{"formula": "Fe3O4 (0 K)", "source": "lab-measured", "saturation moment per atom [μB]": 0.6}
{"formula": "DyCo12B6 (R-3m, SrNi12B6 type, 77 K)", "source": "lab-measured", "saturation moment per atom [μB]": 0.1}
{"formula": "LiFe2O3F (spinel)", "source": "lab-measured", "saturation moment per atom [μB]": 0.3}
{"formula": "HoCo4B", "source": "lab-measured", "saturation moment per atom [μB]": 0.945}
{"formula": "Ce3Fe25.0Cr4.0 (C2/m, powder, 298 K)", "source": "lab-measured", "saturation moment per atom [μB]": 0.616}
{"formula": "La0.7Sr0.3MnO3 (ceramic, 4 K)", "source": "lab-measured", "saturation moment per atom [μB]": 0.68}
{"formula": "Na5Co3F14 (chiolite, 4.2 K)", "source": "lab-measured", "saturation moment per atom [μB]": 0.141}
{"formula": "SmFe8Co2SiC0.5 (I41/amd, powder, BaCd11 type, 4.2 K)", "source": "lab-measured", "saturation moment per atom [μB]": 1.053}
{"formula": "MnFeF5(H2O)2 (powder, derived from refined ionic moments, 1.5 K)", "source": "lab-measured", "saturation moment per atom [μB]": 0.222}
{"formula": "Cr1.040Fe1.960O4 (Fd-3m, spinel, 10 K)", "source": "lab-measured", "saturation moment per atom [μB]": 0.238}
{"formula": "CrVF5 (4.2 K)", "source": "lab-measured", "saturation moment per atom [μB]": 0.11}
{"formula": "Co2CrIn (at 4.2 or 5 K)", "source": "lab-measured", "saturation moment per atom [μB]": 0.295}
{"formula": "Tm3Co11B4 (at 4 T, 4.2 K)", "source": "lab-measured", "saturation moment per atom [μB]": 0.479}
{"formula": "FePt3 (Fm-3m, disordered fcc, disordered by cold working, low temperature)", "source": "lab-measured", "saturation moment per atom [μB]": 1}
{"formula": "Zr0.8Hf0.2Zn2", "source": "lab-measured", "saturation moment per atom [μB]": 0.0927}
{"formula": "La0.66Ca0.33MnO3 (perovskite, bulk ceramics and single crystals, per perovskite cell)", "source": "lab-measured", "saturation moment per atom [μB]": 0.66}